CdAl2S4
Bandgap: 4.2 eV

Cd2Ta2O7
Bandgap: 3.35 eV

CdIn2Se4 (α)
Bandgap: 1.51 eV

Cd2GeO4
Bandgap: 3.15 eV